Measured properties

| composition | bulk modulus [GPa], measured |
|---|---|
| Ti (0 K) | 110.1 |
| BaO (Fm-3m, rock salt, adiabatic, 298 K) | 61 |
| Fe0.9015Ni0.0985 (α (bcc)) | 153 |
| Pb (Fm-3m, fcc, derived from single-crystal elastic constants, 298 K) | 44.8 |